Reported measurements

Researchers measured Pb37As50S112 (rathite-II) and found that its unit cell is a = 8.37 Å, b = 70.49 Å, c = 7.91 Å.

Researchers measured Cr2MnO4 (Fd-3m, spinel) and found that its unit cell is a = 8.44 Å.

Researchers measured Ni50Mn25Al25 (Pm-3m, B2 austenite) and found that its unit cell is a = 2.91 Å.

Researchers measured P5N5Cl10 and found that its unit cell is a = 19.37 Å, b = 15.42 Å, c = 6.23 Å.

When W (Pm-3n, β-W) is measured, the unit cell is a = 5.04 Å.

Researchers measured K2(UO2)2(V2O8) and found that its unit cell is a = 6.59 Å, b = 8.4 Å, c = 10.43 Å.

Researchers measured Hg2.82AsF6 (298 K) and found that its unit cell is c = 12.39 Å.

When PbMo6S8 (R-3, rhombohedral, hexagonal axes) is measured, the unit cell is a = 9.2 Å, c = 11.43 Å.

Researchers measured Bi4Ti3O12 (Aurivillius, B1a1) and found that its unit cell is b = 5.41 Å.

Researchers measured MoB (α, tetragonal) and found that its unit cell is a = 3.1 Å, c = 16.97 Å.

When BaNa2Ti2Si4O12O2 (batisite) is measured, the unit cell is a = 8.1 Å, b = 10.4 Å, c = 13.85 Å.

Researchers measured Cr3Si (cubic) and found that its unit cell is a = 4.56 Å.